Experimental results

Mg | lab-measured | melting point 644 °C
Al23O27N5 (ceramic, AlON) | lab-measured | melting point 2150 °C
Br (Cmce, A14) | lab-measured | melting point -8.25 °C
Nb2O5 | lab-measured | melting point 1500 °C
EuCl3 (P63/m, hexagonal) | lab-measured | melting point 623 °C
B2O3 (crystalline form) | lab-measured | melting point 450 °C
Ca3Si2O7 | lab-measured | melting point 1464 °C
Ca3Al2O6 (cubic) | lab-measured | melting point 1535 °C
AsCl4AsF6 (ionic, AsCl4+ AsF6-) | lab-measured | melting point 160 °C
LiBiCl4 | lab-measured | melting point 210 °C
HBO2 (monoclinic) | lab-measured | melting point 201 °C
Mn3Sm2(NO3)12(H2O)24 (incongruent, transition to lower hydrate) | lab-measured | melting point 70.2 °C
Ag (99.9+% purity) | lab-measured | melting point 960.5 °C
Gd2Ge2Se7 | lab-measured | melting point 1000 °C
LaRu2 (cubic Laves phase) | lab-measured | melting point 1431 °C
RhGe (Pnma, MnP type) | lab-measured | melting point 1300 °C
Si2OF4Cl2 | lab-measured | melting point -60 °C
GdCl3 (approximate) | lab-measured | melting point 609 °C
AgCl (Fm-3m, NaCl type) | lab-measured | melting point 455 °C
KBi2Cl7 | lab-measured | melting point 174.5 °C
NaBr(H2O)2 | lab-measured | melting point 50.7 °C
ZnGa2S4 (tetragonal) | lab-measured | melting point 1248 °C
MnO | lab-measured | melting point 1850 °C
SnCl4(H2O)5 | lab-measured | melting point 56 °C
Ba2CuO3.1 (tetragonal, in oxygen) | lab-measured | melting point 1016 °C
W2B | lab-measured | melting point 2770 °C
CdSO4 (anhydrous) | lab-measured | melting point 1000 °C
WSi2 (C11 tetragonal) | lab-measured | melting point 2165 °C
RbNbOCl4 | lab-measured | melting point 526 °C
BeCl2 | lab-measured | melting point 416 °C
Ag3SbS3 (pyrargyrite) | lab-measured | melting point 486 °C
CrCl3 (violet form) | lab-measured | melting point 1150 °C